Reported measurements

NiO (nonstoichiometric compound) | experimental | melting point 1960 °C
Cu3Cd2PS6 (incongruent) | experimental | melting point 1103 °C
NiO (Fm-3m, rock-salt) | experimental | melting point 1990 °C
V (bcc) | experimental | melting point 1919 °C
BaZrO3 | experimental | melting point 2688 °C
Sn3SI4 (incongruent) | experimental | melting point 330 °C
Ni5As2 (approximate, Ni-deficient Ni5-xAs2) | experimental | melting point 998 °C
Cu (oxygen-free, hardened) | experimental | melting point 1080 °C
Cr23C6 (incongruent (peritectic)) | experimental | melting point 1518 °C
Os (hexagonal) | experimental | melting point 3030 °C
HClO4(H2O) (solid) | experimental | melting point 50 °C
TlSCN (tetragonal) | experimental | melting point 260 °C
KBO2 (R-3c, trigonal) | experimental | melting point 950 °C
ZrCl4 (triple point, vapour pressure above 1 atm) | experimental | melting point 437 °C
CoSb3 (skutterudite, incongruent) | experimental | melting point 873 °C
Si2H6 | experimental | melting point -132.5 °C